Measured properties

[measured] In2O3 (film, 1.1e+21 carriers per cm³, Sn-doped, spray-deposited, vacuum annealed, Hall): electron mobility = 43 cm²/(V s)
[measured] In0.53Ga0.47As (film, lattice-matched to InP, 298 K): electron mobility = 8450 cm²/(V s)
[measured] ZnS (α, peak value, 185 K): electron mobility = 300 cm²/(V s)
[measured] (In0.36Ga0.64)2O3 (film, 2.5e+19 carriers per cm³, n-type, co-sputtered, after heating through CdTe deposition temperature profile, Hall): electron mobility = 9.1 cm²/(V s)
[measured] ZnO (film, 5.8e+17 carriers per cm³, n-type, annealed at 850 C, c-axis-oriented film, in the basal plane, Hall, 300 K): electron mobility = 60.6 cm²/(V s)
[measured] TiS2 (3.4e+20 carriers per cm³, n-type, nonstoichiometric with interstitial Ti, in the basal plane, Hall, 298 K): electron mobility = 7.24 cm²/(V s)
[measured] C (Fd-3m, film, diamond, lightly P-doped, of order 1e16 P per cm3, n-type, 298 K): electron mobility = 660 cm²/(V s)
[measured] CdSe (P63mc, wurtzite, typical moderately doped material, 300 K): electron mobility = 650 cm²/(V s)
[measured] Cu2GeS3 (n-type, Hall, 300 K): electron mobility = 3 cm²/(V s)
[measured] Cd3As2 (amorphous, film, 7.6e+17 carriers per cm³, Hall, 300 K): electron mobility = 190 cm²/(V s)
[measured] BaSnO3 (undoped, oxygen-deficient, highest value, Hall, 100 to 200 K): electron mobility = 160 cm²/(V s)
[measured] ZnO (P63mc, 5e+17 carriers per cm³, wurtzite, n-type, melt/flux-grown bulk crystal, Hall, 296 K): electron mobility = 131 cm²/(V s)
[measured] InN (P63mc, film, 6e+18 carriers per cm³, wurtzite, n-type, 670 nm a-plane film, includes surface accumulation layer, Hall): electron mobility = 270 cm²/(V s)
[measured] ZnO (film, 6.3e+14 carriers per cm³, undoped, glow-discharge evaporated): electron mobility = 10.4 cm²/(V s)
[measured] AlSb (n-type, Se- or Te-doped, mixed scattering, approximate, 298 K): electron mobility = 60 cm²/(V s)
[measured] PbS (Fm-3m, cubic, 77 K): electron mobility = 11000 cm²/(V s)
[measured] TlSn2I5 (drift): electron mobility = 94 cm²/(V s)
[measured] Al65Cu20Ru15 (quasicrystal, low-temperature limit, single-band analysis, Hall): electron mobility = 1.82 cm²/(V s)
[measured] CdTe (F-43m, zincblende, 300 K): electron mobility = 1050 cm²/(V s)
[measured] CdTe (F-43m, 5e+17 carriers per cm³, cubic, n-type, grown from Cd solution at 800 C, Hall, 293 K): electron mobility = 625 cm²/(V s)
[measured] Ga2O3 (film, 3.2e+15 carriers per cm³, β, n-type, Si-doped homoepitaxial layer, 298 K): electron mobility = 149 cm²/(V s)
[measured] MgO (1673 K): electron mobility = 13 cm²/(V s)
[measured] Si0.98Ge0.02 (9.7e+15 carriers per cm³): electron mobility = 1150 cm²/(V s)
[measured] SnSe (polycrystal, 7.8e+18 carriers per cm³, n-type, 3% Sb-doped, sintered nanostructured, 300 K): electron mobility = 0.65 cm²/(V s)
[measured] InP (film, 1.3e+15 carriers per cm³, MOVPE layer grown on GaAs, 77 K): electron mobility = 15000 cm²/(V s)
[measured] GaAs (film, 1.6e+13 carriers per cm³, undoped n-type epitaxial layer, 5 kG, Hall, 77 K): electron mobility = 190000 cm²/(V s)
[measured] PbTe: electron mobility = 2000 cm²/(V s)
[measured] ZnO (film, 6.1e+18 carriers per cm³, n-type, c-axis-oriented epitaxial film on sapphire, in the basal plane, Hall, 300 K): electron mobility = 13.5 cm²/(V s)
[measured] CuInSe2 (lattice-scattering-limited, approximate, from experimental data, 300 K): electron mobility = 1000 cm²/(V s)
[measured] GaAs (1.5e+07 carriers per cm³, semi-insulating, LEC-grown wafer, Hall): electron mobility = 8370 cm²/(V s)
[measured] GaAs (film, 4.5e+18 carriers per cm³, n-type, Si-doped, regular OMVPE growth, Hall): electron mobility = 1237 cm²/(V s)
[measured] CdS (5e+19 carriers per cm³, In-doped, 300 K): electron mobility = 160 cm²/(V s)